CeInCu2
Bandgap: 0 eV

CuY
Bandgap: 0 eV